Values from experiment

| formula | microindentation hardness [kgf/mm²], measured |
|---|---|
| TaC0.99 (Fm-3m, B1) | 2500 |
| CrN (fcc) | 1093 |
| TiN (120 g load) | 2100 |
| Ce2S3 (cubic) | 403 |
| NdB4 | 1950 |
| VC (120 g load, approximate value) | 2600 |
| TaSi2 (CrSi2 type, 100 g load) | 1560 |
| WSi2 (I4/mmm, C11b, 100 g load) | 1090 |
| Mo2B (tetragonal) | 1200 |
| Nb0.63Ir0.37 | 1010 |
| TaN (hexagonal) | 1060 |
| ThN (Fm-3m, NaCl type) | 600 |
| TaB (Cmcm, Bf, orthorhombic, 50 g load) | 3130 |
| TiC (film, deposited at 730 °C, 298 K) | 2955 |
| AgGaSe2 | 450 |
| Y3Si5 | 845 |
| NbSi2 (120 g load) | 900 |
| SiC (3C, 300 K) | 3720 |
| VC0.77 (load 50 g) | 2170 |
| B4C | 2940 |
| TiN | 1994 |
| V2C (β, 50-100 g load) | 2150 |
| TaC (fcc) | 1790 |
| Cr7C3 (load 200 g) | 1882 |